Reported measurements

[measured] ZnS (P63mc, wurtzite, 1-5% Fe impurity, doublet, relative to metallic iron, for Fe, 300 K): isomer shift = 0.69 mm/s
[measured] Fe3O4 (magnetite, relative to alpha-Fe; site with 454 kG field, for Fe, 298 K): isomer shift = 0.63 mm/s